As measured, Ca2Mg5Si8O22(OH)2 (tremolite, specific gravity of natural mineral) is found to have a density of 3 g/cm³.
As measured, GeSSe (β, phase obtained by shock compression) is found to have a density of 3.6 g/cm³.
AgGaGe5S12 (orthorhombic, calculated from X-ray cell) was studied experimentally, and its density equals 3.3 g/cm³.
TiO2 (anatase, white pigment) was studied experimentally, and its density equals 3.9 g/cm³.